Values from experiment

Task: give the experimental result for GaAs (film, 1.6e+20 carriers per cm³, p-type, heavily C-doped, absorption onset with Burstein-Moss shift, photoluminescence excitation).
Answer: optical gap 1.52 eV